Laboratory data

[experimental] Ca2ZnGe2O7 (low-temperature polymorph, melilite stacking variant, average structure of incommensurate phase): unit cell = a = 8.02 Å, b = 8 Å, c = 15.51 Å
[experimental] Tl2Ba2CaCu2O8 (Tl-2212, self-flux grown, nominal oxygen content): unit cell = c = 29.3 Å